Measured properties

Q: What melting point has been measured for AsH3 (I)?
A: 156.23 K.

Q: What melting point has been measured for PbTl7?
A: 607 K.